Laboratory data

composition	spin-orbit splitting of the valence band (experimental) [eV]
ZnSiP2 (I-42d, 300 K)	0.06
InP	0.1
Cu2O	0.13
AlSb (cubic, 4.2 K)	0.7
ZnSe (cubic, 4.2 K)	0.4
InAs (298 K)	0.43
CdSe	0.42
GaN (F-43m, zincblende)	0.015